compound	melting point (experimental) [°C]
PdAl	1642
CsI	620
Cr	1907
K3Fe(SO4)3 (dissociates in air, losing SO3)	619
FeS	1196
HNO3(H2O) (Pna21)	-37.7
Ba3(FeF6)2 (congruent)	975
V2O5	681
ThC2	2650
Pu	639.7
Se2S6	122
Na2PbTe2 (incongruent)	720
TcOF4 (blue-grey stable form)	133
H2SO4(SO3)3	0.7
CaWO4 (I41/a, scheelite)	1530
InCl2 (approximate)	235
Co	1483
Ga (C2/c, β)	-16.3
ThP	2950
CuS (covellite, incongruent, to digenite and sulfur melt)	507
Ba2NaNb5O15	1483
MgO (Fm-3m, periclase, rock salt type)	2852
NiCl2 (sublimes below melting at 1 atm)	1001
Ru2Si	1660